As measured, HfC (1473 K) is found to have a Knoop hardness of 300 kgf/mm².
ZrO2 (0.1 kgf load) was studied experimentally, and its Knoop hardness equals 1250 kgf/mm².
BeO (ceramic, 100 g load, 99.5% BeO, density 2.87 g/cm3) was studied experimentally, and its Knoop hardness equals 1200 kgf/mm².
MgF2 was studied experimentally, and its Knoop hardness equals 415 kgf/mm².